formula	unit cell (experimental)
SrY2S4 (orthorhombic)	a = 11.97 Å, b = 14.34 Å, c = 3.99 Å
RbBr (fcc, 298 K)	a = 6.889 Å
BaO2 (C11 type)	a = 3.79 Å
Sc2VIr5B2 (P4/mbm, Ti3Co5B2 type, 298 K)	a = 9.29 Å, c = 3.116 Å
KTiS2 (powder)	a = 3.488 Å, c = 22.83 Å
GaY3S6 (orthorhombic)	a = 10.45 Å, b = 13.22 Å, c = 6.45 Å
NH4Cl (Fm-3m, rock-salt, high-temperature phase, above 184.3 C)	a = 6.53 Å
Yb5Ga2Sb6 (orthorhombic)	b = 22.925 Å
K2PbIGa7S12 (orthorhombic)	a = 7.243 Å, b = 10.612 Å, c = 14.662 Å
Al3Mg2 (Fd-3m, β)	a = 28 Å
Na6Mo7O24(H2O)14 (orthorhombic)	a = 15.626 Å, b = 21.13 Å, c = 10.377 Å
SmFI (P4/nmm, PbFCl type)	a = 4.282 Å, c = 8.604 Å
BaZn5 (BaZn5 type, oC24)	a = 10.78 Å, b = 8.44 Å, c = 5.32 Å
Yb5(BO3)2F9	a = 20.28 Å, b = 6.025 Å, c = 8.215 Å
AuZn3 (Pm-3n, cubic Pm3n)	a = 7.887 Å
V2ZnO4 (Fd-3m, spinel)	a = 8.38 Å